The energy gap is 2.3 eV for GeFe₂O₄, 1.6 eV for Tl₄GeSe₄, 4.07 eV for Li₂ZnGeS₄ and 5.5 eV for Ca₂Ge₇O₁₆.